Experimental results

Researchers measured Au (electronic part, phonon-limited, high-temperature value above Debye temperature) and found that its thermal conductivity is 310 W/(m K).
When PbTiO3 (ceramic, 14.6% porosity, 330 K) is measured, the thermal conductivity is 3.8 W/(m K).
When U0.8Pu0.2N (Fm-3m, NaCl type, 2000 K) is measured, the thermal conductivity is 20.1 W/(m K).
When KGd(WO4)2 (Yb-doped, along a, 373 K) is measured, the thermal conductivity is 2.6 W/(m K).
Researchers measured Si3N4 (1000 K) and found that its thermal conductivity is 8.65 W/(m K).
Researchers measured B4C (ceramic, 1073 K) and found that its thermal conductivity is 17.3 W/(m K).
Researchers measured Co (highest-purity specimen, 100 K) and found that its thermal conductivity is 160 W/(m K).
Researchers measured VC (cubic) and found that its thermal conductivity is 39.3 W/(m K).
Researchers measured ZnS (polycrystal, hot-pressed, 447 K) and found that its thermal conductivity is 10.88 W/(m K).
Researchers measured TiNbAlC (298 K) and found that its thermal conductivity is 16.6 W/(m K).
When Si (p-type, Au-doped, 273 K) is measured, the thermal conductivity is 150 W/(m K).
When Mg2SiO4 (forsterite) is measured, the thermal conductivity is 3.69 W/(m K).
Researchers measured Hf (P63/mmc, hcp, 773 K) and found that its thermal conductivity is 20.5 W/(m K).
When BeO (ceramic, 99.5% BeO, 300 K) is measured, the thermal conductivity is 250 W/(m K).
When Mg2SiO4 (forsterite, along c, 300 K) is measured, the thermal conductivity is 5.06 W/(m K).
When CaF2 (undoped) is measured, the thermal conductivity is 10 W/(m K).
When Hf (1200 K) is measured, the thermal conductivity is 20.9 W/(m K).
Researchers measured Sb (polycrystal, 80 K) and found that its thermal conductivity is 55 W/(m K).
When Cd is measured, the thermal conductivity is 110 W/(m K).
Researchers measured CeS (293 K) and found that its thermal conductivity is 20 W/(m K).
When ZrSiO4 (ceramic, zircon, 673 K) is measured, the thermal conductivity is 5.02 W/(m K).
When Cu (nominal value, reference material for 230-850 K) is measured, the thermal conductivity is 375 W/(m K).
Researchers measured Al (fcc, 298 K) and found that its thermal conductivity is 237 W/(m K).
When Sb (573.15 K) is measured, the thermal conductivity is 15.817 W/(m K).
When BN (ceramic, hexagonal, hot-pressed, perpendicular to pressing direction, 1923 K) is measured, the thermal conductivity is 10.9 W/(m K).
Researchers measured MgAl2O4 (Fd-3m, spinel, 1273 K) and found that its thermal conductivity is 6 W/(m K).
Researchers measured Al2O3 (R-3c, ceramic, α, sintered, 99.9% pure, 298 K) and found that its thermal conductivity is 30 W/(m K).
Researchers measured Al2O3 (100% dense, 1273 K) and found that its thermal conductivity is 6.28 W/(m K).
When Nd2Zr2O7 (Fd-3m, ceramic, pyrochlore, 1073 K) is measured, the thermal conductivity is 1.25 W/(m K).
When Al6Si2O13 (mullite, 1273 K) is measured, the thermal conductivity is 3.8 W/(m K).
Researchers measured MgO (1000 K) and found that its thermal conductivity is 13 W/(m K).
When Ta (superconducting state; typical value, depends on purity and specimen size, 0.4 K) is measured, the thermal conductivity is 0.9 W/(m K).